Task: give the experimental result for AlI3(NH3)3 (298 K).
Answer: formation enthalpy -205.9 kcal/mol

Q: What formation enthalpy has been measured for PbSO4 (BaSO4 type, 298 K)?
A: -219.9 kcal/mol.

Task: give the experimental result for Na2HPO4.
Answer: formation enthalpy -413.9 kcal/mol

Task: give the experimental result for Ce2O3 (hexagonal, 298.15 K).
Answer: formation enthalpy -430.9 kcal/mol

Q: What formation enthalpy has been measured for PrO2 (fluorite, 298 K)?
A: -240 kcal/mol.

Q: What formation enthalpy has been measured for CeTe (298 K)?
A: -72 kcal/mol.

Task: give the experimental result for BaPtCl6 (298 K).
Answer: formation enthalpy -284.9 kcal/mol

Task: give the experimental result for UO3(H2O) (β, 298 K).
Answer: formation enthalpy -367.4 kcal/mol